When Si is measured, the bulk modulus is 98 GPa.

Researchers measured Ag11In4Sb57Te28 (R-3m, A7, Birch-Murnaghan fit) and found that its bulk modulus is 44 GPa.

When RbBH4 is measured, the bulk modulus is 14 GPa.

When PON (cristobalite-type, nonhydrostatic compression, Birch-Murnaghan fit spanning a subtle transition at 12-20 GPa, 298 K) is measured, the bulk modulus is 83 GPa.

When CuCl (F-43m, zincblende) is measured, the bulk modulus is 40 GPa.

When Co (hexagonal, adiabatic, from single-crystal elastic constants, Voigt average, 293 K) is measured, the bulk modulus is 182 GPa.

When CsCl (Pm-3m, CsCl type, isothermal, 298 K) is measured, the bulk modulus is 17 GPa.

Researchers measured Pb (Murnaghan equation of state, 180 K) and found that its bulk modulus is 43 GPa.

When Ta (Im-3m, polycrystal, bcc, 298 K) is measured, the bulk modulus is 196 GPa.

Researchers measured Ni3Al and found that its bulk modulus is 174 GPa.

Researchers measured CaF2 and found that its bulk modulus is 82 GPa.

Researchers measured Nb (Im-3m, bcc) and found that its bulk modulus is 172 GPa.

When Fe (polycrystal, Voigt-Reuss-Hill average of single-crystal data, 300 K) is measured, the bulk modulus is 168 GPa.

When Fe3C (Pnma, cohenite, isothermal, methanol-ethanol-water medium with laser annealing) is measured, the bulk modulus is 175 GPa.

Researchers measured BaSnO3 (ceramic, 95% dense, derived from measured E and G, 298 K) and found that its bulk modulus is 146 GPa.

When EuSe (298 K) is measured, the bulk modulus is 52 GPa.

Researchers measured CaMg(CO3)2 (dolomite, adiabatic, Voigt-Reuss-Hill average, 298 K) and found that its bulk modulus is 95 GPa.

When Zn (hexagonal, Reuss value from single-crystal elastic constants, 77 K) is measured, the bulk modulus is 65 GPa.

Researchers measured Mg3Al2Si3O12 (adiabatic, 298 K) and found that its bulk modulus is 177 GPa.

Researchers measured B4C (298 K) and found that its bulk modulus is 254 GPa.

Researchers measured KZnF3 (Pm-3m, cubic perovskite, adiabatic, from single-crystal elastic constants, 295 K) and found that its bulk modulus is 80 GPa.

Researchers measured UO2 (Fm-3m, fluorite) and found that its bulk modulus is 210 GPa.

When Sb is measured, the bulk modulus is 37 GPa.

When Ag (polycrystal, fcc) is measured, the bulk modulus is 100 GPa.